Measured properties

| formula | refractive index, measured |
|---|---|
| Ag2SO4(NH3)4 (P-421c, in the basal plane, 293 K) | 1.6104 |
| CaAlB3O7 (Cmme, at 589 nm, johachidolite, middle principal value) | 1.72 |
| LiF (film, at 550 nm, evaporated film) | 1.3 |
| CuCl (at 671 nm, 298 K) | 1.933 |
| ZnS (film) | 2.25 |
| CaCuSiO4(H2O) (P21/c, at 589 nm, stringhamite, greatest principal value) | 1.729 |
| YB(OH)4CO3 (Pbca, at 589 nm, moydite-(Y), middle principal value) | 1.681 |
| Cu3AsS4 (Pmn21, enargite, least principal value) | 3.081 |
| Li2CO3 (C2/c, at 589 nm, monoclinic, middle principal value) | 1.567 |
| Cs2SO4 (orthorhombic) | 1.5644 |
| NaAl3(PO4)2(OH)4 (P21/c, at 589 nm, brazilianite, Brazil sample, middle principal value) | 1.609 |
| LiInSe2 (at 2000 nm, as-grown crystal, n_Z, greatest principal value) | 2.2988 |
| MgAl2O4 (at 589 nm, spinel) | 1.719 |
| Au (at 750 nm, bulk metal) | 0.16 |
| SiO2 (amorphous, at 500 nm, fused silica, wavelength approximate) | 1.46 |
| Te (in the basal plane, 300 K) | 4.8 |
| ZnS (ceramic, at 2500 nm, hot-pressed powder (Irtran-2)) | 2.3 |
| Ca3Al2(SiO4)3 (Ia-3d, at 589 nm, garnet, ideal end-member composition) | 1.734 |
| (NH4)2SiF6 (at 589 nm, cryptohalite, cubic) | 1.3696 |
| HMgPO4(H2O)7 (at 589 nm, least principal value) | 1.477 |
| O2 (solid, 4 K) | 1.25 |
| K6Nd4(SO4)9(H2O)8 (C2/c, at 488 nm, monoclinic, middle principal value, 298 K) | 1.562 |
| Ca4Al8Si16O48(H2O)16 (at 589 nm, laumontite, middle principal value) | 1.517 |
| YAlO3 (at 589 nm, didymium-doped, maker's value) | 1.938 |
| RbTiOAsO4 (at 632.8 nm, middle principal value, 293 K) | 1.8363 |
| Be (film, at 491.6 nm, evaporated film, possibly containing oxide or nitride) | 2.64 |
| K2MoOS3(KCl) (at 1320 nm, along b, 298 K) | 1.839 |
| Ca3SiO5 (at 589 nm, alite) | 1.718 |
| ZnS (at 360 nm, α, in the basal plane, 298 K) | 2.705 |
| InSb (at 31000 nm) | 3.44 |
| BeAlSiO4(OH) (at 589 nm, euclase, least principal value) | 1.651 |
| K2SiF6 | 1.34 |